Laboratory data

- InSb (film, 2.1e+16 carriers per cm³, MBE layer on GaAs, 5 um thick, 300 K): electron mobility (experimental) 5.51 m²/(V s)
- InSb (2e+16 carriers per cm³, nearly intrinsic, 300 K): electron mobility (experimental) 7.5 m²/(V s)
- Hg2.55In0.3Te3 (15 mol% In2Te3 in Hg3Te3, Hall, 298 K): electron mobility (experimental) 0.2 m²/(V s)
- Si (Fd-3m, diamond, highest value, Hall, 300 K): electron mobility (experimental) 0.14 m²/(V s)
- Si (intrinsic, 77 K): electron mobility (experimental) 2.1 m²/(V s)
- InSb (F-43m, 1e+19 carriers per cm³, zincblende, 300 K): electron mobility (experimental) 1 m²/(V s)
- Bi0.95Sb0.05 (1.4e+17 carriers per cm³, undoped, single-ellipsoid tensor component mu33, along c, 80 K): electron mobility (experimental) 34.1 m²/(V s)
- InAs (approximate, 300 K): electron mobility (experimental) 2 m²/(V s)
- InP (F-43m, zincblende, 293 K): electron mobility (experimental) 0.47 m²/(V s)
- Se (trigonal, 298 K): electron mobility (experimental) 0.001 m²/(V s)
- ZnSe (highest observed, 300 K): electron mobility (experimental) 0.053 m²/(V s)
- CdSe (highest observed, 300 K): electron mobility (experimental) 0.065 m²/(V s)